Values from experiment

[experimental] Tc: superconducting temperature = 8.22 K